{"formula": "GaN (at 589 nm, in the basal plane)", "source": "measured", "refractive index": 2.44}
{"formula": "TlBr0.42I0.58 (at 10000 nm)", "source": "measured", "refractive index": 2.37}
{"formula": "Ba(UO2)2(PO4)2(H2O)6 (at 589 nm, along c)", "source": "measured", "refractive index": 1.607}
{"formula": "ZnTe (film, at 700 nm)", "source": "measured", "refractive index": 2.98}
{"formula": "YAlO3 (Pnma, mean index)", "source": "measured", "refractive index": 1.97}
{"formula": "H8KFe3(PO4)6(H2O)6 (at 589 nm, greatest principal value)", "source": "measured", "refractive index": 1.601}
{"formula": "CaMg(UO2)(CO3)3(H2O)12 (P21/m, at 589 nm, swartzite, middle principal value)", "source": "measured", "refractive index": 1.51}
{"formula": "Na2Fe2Al(PO4)3 (P21/c, at 589 nm, wyllieite, natural mineral, middle principal value)", "source": "measured", "refractive index": 1.691}
{"formula": "CaLiAl3BeSi2O10(OH)2 (at 589 nm, bityite, least principal value)", "source": "measured", "refractive index": 1.651}
{"formula": "K2PtCl4 (at 589 nm, in the basal plane)", "source": "measured", "refractive index": 1.69}
{"formula": "Cs2UO2Cl4 (at 589 nm, greatest principal value)", "source": "measured", "refractive index": 1.687}
{"formula": "LiClO3 (at 589 nm, greatest principal value)", "source": "measured", "refractive index": 1.64}